composition & method & Knoop hardness [GPa] \\
\hline
LiNbO3 ((0001) face, long edge of indenter along [01-10], along [01-10], 298 K) & experiment & 5.7 \\